Values from experiment

## NbC0.99 (used for 600 C calculation)
Measured results
shear modulus: 189 GPa

## C60 (3D-polymerized fullerite, ultrahard, quenched after synthesis at 13 GPa and 1870 K)
Measured results
shear modulus: 300 GPa

## CaWO4
Measured results
shear modulus: 37 GPa

## Cu (293 K)
Measured results
shear modulus: 43 GPa

## Mg2SiO4 (gamma)
Measured results
shear modulus: 119 GPa

## Cu (polycrystal, macroscopically isotropic)
Measured results
shear modulus: 48.3 GPa

## Zr
Measured results
shear modulus: 32.8 GPa

## Mg2SiO4 (forsterite (olivine), isotropic average, 298 K)
Measured results
shear modulus: 81.1 GPa

## BaF2 (Hill average of single-crystal elastic constants, 195 K)
Measured results
shear modulus: 26.1 GPa

## Mg2Ge (Fm-3m, Voigt average from measured stiffnesses)
Measured results
shear modulus: 46.8 GPa

## Fe0.92O (wüstite, Hill average from single-crystal moduli, 298 K)
Measured results
shear modulus: 46.1 GPa

## Ba2Si2TiO8 (fresnoite, isotropic average, 298 K)
Measured results
shear modulus: 42.1 GPa